Some typical values of the band gap are 0 eV for YMo6Se8 and 0 eV for Mo5Si3.